Measured properties

ErAl2 (Fd-3m, C15) was studied experimentally, and its saturation moment per atom equals 2.37 μB. As measured, LuFeO3 (orthoferrite, weak ferromagnetic moment of canted antiferromagnet) is found to have a saturation moment per atom of 0.0108 μB. LaFe4As12 (Im-3, filled skutterudite) was studied experimentally, and its saturation moment per atom equals 0.00353 μB. Pd2MnSn was studied experimentally, and its saturation moment per atom equals 1.05 μB.